Values from experiment

Measurements on SrBi2(Nb0.6667Ta0.3333)2O9 (lambda-transition maximum) yield a ferroelectric Curie temperature of 625 K. By experiment, one obtains for KNbO3 (cubic-tetragonal transition) a ferroelectric Curie temperature of 708 K. By experiment, one obtains for RbH2PO4 a ferroelectric Curie temperature of 146 K. Measurements on KH2AsO4 yield a ferroelectric Curie temperature of 96 K. By experiment, one obtains for TbMnO3 (perovskite, at second magnetic transition) a ferroelectric Curie temperature of 28 K. By experiment, one obtains for RbFe(MoO4)2 (zero field, magnetically induced, polarisation along c) a ferroelectric Curie temperature of 3.9 K. By experiment, one obtains for SrBi2Nb2O9 (film, epitaxial film, from permittivity maximum) a ferroelectric Curie temperature of 680 K. By experiment, one obtains for LiNbO3 (R3c) a ferroelectric Curie temperature of 1410 K. By experiment, one obtains for Ca3(VO4)2 (R3c, II, trigonal) a ferroelectric Curie temperature of 1380 K. Measurements on LiNbO3 (approximate) yield a ferroelectric Curie temperature of 1483 K. Measurements on GeTe (rocksalt to rhombohedral transition on cooling) yield a ferroelectric Curie temperature of 670 K. By experiment, one obtains for Pb(Co0.3333Nb0.6667)0.67Ti0.33O3 (perovskite, morphotropic phase boundary composition) a ferroelectric Curie temperature of 523 K. Measurements on Pb3NiNb2O9 yield a ferroelectric Curie temperature of 148 K. By experiment, one obtains for Pb0.46Sn0.54Te (transition from cubic to rhombohedral phase; depends on carrier density) a ferroelectric Curie temperature of 48 K. Measurements on BaTi0.94Ge0.06O3 (P4mm, ceramic, tetragonal perovskite) yield a ferroelectric Curie temperature of 399.73 K. By experiment, one obtains for Pb(Co0.3333Nb0.6667)O3 (monoclinic perovskite, relaxor) a ferroelectric Curie temperature of 175 K. Measurements on LiNbO3 (congruent composition, Li/Nb = 0.942) yield a ferroelectric Curie temperature of 1411 K. Measurements on BiFeO3 (R3c, rhombohedral perovskite) yield a ferroelectric Curie temperature of 1100 K. By experiment, one obtains for RbH2PO4 (approximate) a ferroelectric Curie temperature of 148 K. Measurements on PbFe0.5Nb0.5O3 (ceramic, approximate) yield a ferroelectric Curie temperature of 369 K. Measurements on KNbO3 (ceramic, 97% dense) yield a ferroelectric Curie temperature of 688 K. Measurements on K3Li2Nb5O15 (tetragonal) yield a ferroelectric Curie temperature of 693 K. By experiment, one obtains for RbH2AsO4 a ferroelectric Curie temperature of 109.75 K. By experiment, one obtains for PrBi4Ti3FeO15 (approximate) a ferroelectric Curie temperature of 1023 K. Measurements on Li2Ge7O15 (Cr3+-doped, on cooling) yield a ferroelectric Curie temperature of 283.5 K. Measurements on Ba0.8Sr0.2TiO3 (ceramic, mechanochemically synthesized, diffuse transition, at 1 MHz) yield a ferroelectric Curie temperature of 343 K. Measurements on Ca3Co1.04Mn0.96O6 (magnetically induced ferroelectricity) yield a ferroelectric Curie temperature of 16.5 K. By experiment, one obtains for Zn0.9Li0.1O (P63mc, wurtzite) a ferroelectric Curie temperature of 330 K. By experiment, one obtains for K0.95Li0.05Ta0.44Nb0.56O3 (heating run) a ferroelectric Curie temperature of 420 K. Measurements on BaZr0.08Ti0.92O3 (ceramic, permittivity maximum at 1 kHz) yield a ferroelectric Curie temperature of 331 K. By experiment, one obtains for BaTiO3 (tetragonal to paraelectric cubic) a ferroelectric Curie temperature of 395 K. Measurements on Sr2NaNb5O15 (tungsten bronze) yield a ferroelectric Curie temperature of 539 K.